According to lab measurements, KTa0.667Nb0.333O3 (highest of three listed transitions) has a ferroelectric Curie temperature of 241 K.
In the laboratory, Eu2(MoO4)3 (orthorhombic) shows a ferroelectric Curie temperature of 434 K.
According to lab measurements, Ni3B7O13I (boracite, simultaneous onset of weak ferromagnetism) has a ferroelectric Curie temperature of 64 K.
In the laboratory, Zn0.9Li0.02Mg0.08O (ceramic) shows a ferroelectric Curie temperature of 260 K.
According to lab measurements, LiNbO3 (LiNbO3 type) has a ferroelectric Curie temperature of 1483 K.
In the laboratory, Bi4Ti3O12 (first-order, I4/mmm to Aba2) shows a ferroelectric Curie temperature of 948 K.
In the laboratory, LuFeO3 (P63cm, film, hexagonal, nonpolar to polar transition) shows a ferroelectric Curie temperature of 1050 K.
According to lab measurements, KH2PO4 has a ferroelectric Curie temperature of 122.88 K.
According to lab measurements, Ba2NaNb5O15 (approximate) has a ferroelectric Curie temperature of 833 K.
In the laboratory, PbTiO3 (tetragonal perovskite, tetragonal ferroelectric to cubic paraelectric) shows a ferroelectric Curie temperature of 770 K.
According to lab measurements, PbTiO3 (bulk) has a ferroelectric Curie temperature of 763 K.
According to lab measurements, Ge0.74Sn0.26Te (rhombohedral to cubic NaCl transition, approximate) has a ferroelectric Curie temperature of 520 K.